Researchers measured KAlSi3O8 (at 589 nm, low microcline, fully Al/Si ordered, least principal value) and found that its refractive index is 1.518.

Researchers measured Hg2Cl2 (I4/mmm, at 589 nm, calomel, in the basal plane) and found that its refractive index is 1.973.

Researchers measured KAlSi3O8 (at 589 nm, orthoclase, single listed index) and found that its refractive index is 1.52.

Researchers measured Si (at 413.3 nm) and found that its refractive index is 5.22.

Researchers measured GaAs (at 2000 nm, 293 K) and found that its refractive index is 3.351.

When CaF2 (film, representative value for 1-8 um) is measured, the refractive index is 1.42.

When Al2O3 (film) is measured, the refractive index is 1.63.

Researchers measured MgAl(SO4)2F(H2O)18 (at 589 nm, middle principal value) and found that its refractive index is 1.436.